Reported measurements

According to lab measurements, Ta (Im-3m, bcc, for Ta-Ta) has a bond length of 2.88 Å.
According to lab measurements, Ba3Cu2O4Cl2 (Pmma, Cu1-Cu2 distance along chain, for Cu-Cu, 293 K) has a bond length of 2.435 Å.
According to lab measurements, Eu1.90Ce0.10Cu0.99Ni0.01O4 (I4/mmm, ceramic, T' structure, for Cu-O) has a bond length of 1.9523 Å.
According to lab measurements, Ru (hcp, for Ru-Ru) has a bond length of 2.65 Å.
According to lab measurements, GeO2 (P42/mnm, rutile, two axial bonds, for Ge-O) has a bond length of 1.902 Å.
According to lab measurements, Pd(CN)2(NH3)2 (P21/c, cis, monoclinic, mean, within cyano group, for C-N) has a bond length of 1.138 Å.
According to lab measurements, Bi4PbTe7 (P-3m1, film, GeSb4Te7 type, for Bi-Te) has a bond length of 3.22 Å.
According to lab measurements, Pb3(PO4)2 (C2/c, low-temperature monoclinic, P-O(3), for P-O) has a bond length of 1.48 Å.
In the laboratory, TeO2 (P41212, paratellurite, shortest Te-O distance, for Te-O) shows a bond length of 1.9 Å.
In the laboratory, YBa2Cu3O6.96 (Pmmm, powder, orthorhombic, Cu1-O4 bond, for Cu-O, 120 K) shows a bond length of 1.838 Å.
According to lab measurements, CuO (four square-planar neighbours, for Cu-O) has a bond length of 1.96 Å.
According to lab measurements, Lu3Ga5O12 (Ia-3d, garnet, shorter of two Lu-O distances, for Lu-O) has a bond length of 2.3025 Å.
In the laboratory, Na1.72Al10.66Li0.30O17 (R-3m, beta″ alumina, mean, tetrahedral Al(2) site shared with Li, for Al-O) shows a bond length of 1.85 Å.
In the laboratory, CoAs2 (P21/c, arsenopyrite type, short metal-metal bond, for Co-Co, 298 K) shows a bond length of 2.77 Å.
In the laboratory, BaBiO3 (C2/m, type 1 polymorph, monoclinic I2/m, Bi1 site, average of 6 bonds, for Bi-O, 298 K) shows a bond length of 2.258 Å.
According to lab measurements, K2CrO4 (Pnma, one of three listed Cr-O distances, for Cr-O) has a bond length of 1.636 Å.